By experiment, one obtains for MnO (Fm-3m, powder, manganosite, isothermal) a bulk modulus of 162 GPa.

By experiment, one obtains for In2O3 (cubic) a bulk modulus of 178.9 GPa.

Measurements on Li (293 K) yield a bulk modulus of 11.1 GPa.

Measurements on Pb yield a bulk modulus of 40.36 GPa.